Experimental results

Researchers measured Ag (for C2H4) and found that its heat of adsorption is 0.37 eV.